Measured properties

[measured] KMg3AlSi3O10(OH)2 (phlogopite): bulk modulus = 40.4 GPa
[measured] Ge2Sb2Te5 (trigonal, Birch-Murnaghan fit, K' fixed at 4, 298 K): bulk modulus = 44 GPa
[measured] SrSe (isothermal, 298 K): bulk modulus = 46.7 GPa
[measured] Fe2O3 (R-3c, haematite, with K' = 4.53, 298 K): bulk modulus = 222 GPa